Experimental results

When V (for C) is measured, the diffusion prefactor D0 is 0.0047 cm²/s.
Researchers measured Ni0.908W0.092 (polycrystal, for Ni, 1369 to 1668 K) and found that its diffusion prefactor D0 is 1.1 cm²/s.
When Fe0.82V0.18 (polycrystal, for Fe, 1153 to 1473 K) is measured, the diffusion prefactor D0 is 7 cm²/s.
Researchers measured Ti0.95Fe0.05 (for Fe, 1123 to 1523 K) and found that its diffusion prefactor D0 is 0.092 cm²/s.
Researchers measured Ag (dilute impurity, for Sn) and found that its diffusion prefactor D0 is 0.255 cm²/s.
Researchers measured Nb0.15Zr0.85 (polycrystal, for Zr, 1473 to 1773 K) and found that its diffusion prefactor D0 is 0.086 cm²/s.
Researchers measured Si (intrinsic (low dopant concentration), for P) and found that its diffusion prefactor D0 is 3.85 cm²/s.
When Al (chemical diffusion, alpha-phase solid solution, for Li, 673 to 873 K) is measured, the diffusion prefactor D0 is 0.155 cm²/s.
When PbTe (for Sn, 773 to 1073 K) is measured, the diffusion prefactor D0 is 0.031 cm²/s.
Researchers measured ZnS (powder, reagent grade, mainly wurtzite, possibly 20% sphalerite, for Zn, 993 to 1233 K) and found that its diffusion prefactor D0 is 4.5 cm²/s.
When InAs (F-43m, zincblende, for Ge) is measured, the diffusion prefactor D0 is 3.74e-06 cm²/s.
Researchers measured Cu6Sn5 (η, tracer, bulk, for Cu) and found that its diffusion prefactor D0 is 0.00062 cm²/s.
When U (polycrystal, gamma, for Cu, 1060 to 1312 K) is measured, the diffusion prefactor D0 is 0.00196 cm²/s.
Researchers measured Fe0.8959Si0.1041 (α, chemical interdiffusion, for Si, 1173 to 1373 K) and found that its diffusion prefactor D0 is 1.66 cm²/s.
When ZrSiO4 (I41/amd, zircon, 3He, implanted, for He, in the basal plane) is measured, the diffusion prefactor D0 is 0.0023 cm²/s.
When Pb0.257Tl0.743 (for Pb, 480 to 504 K) is measured, the diffusion prefactor D0 is 0.691 cm²/s.
Researchers measured NaCl (vacancy pair contribution only, for Na) and found that its diffusion prefactor D0 is 1130 cm²/s.
When Si (interstitial mechanism, for K) is measured, the diffusion prefactor D0 is 0.001 cm²/s.
When Pd (Fm-3m, fcc, lattice self-diffusion, for Pd) is measured, the diffusion prefactor D0 is 0.21 cm²/s.
Researchers measured Ag (for Cu, 699 to 897 K) and found that its diffusion prefactor D0 is 0.029 cm²/s.
Researchers measured Zr (α, chemical diffusion, 0.115 at% Pu, for Pu, 973 to 1073 K) and found that its diffusion prefactor D0 is 0.1 cm²/s.
When Ge (for Al) is measured, the diffusion prefactor D0 is 1300 cm²/s.
Researchers measured SiO2 (amorphous, film, implanted source, for As) and found that its diffusion prefactor D0 is 67 cm²/s.
Researchers measured Fe (for Fe, 1337 to 1666 K) and found that its diffusion prefactor D0 is 0.18 cm²/s.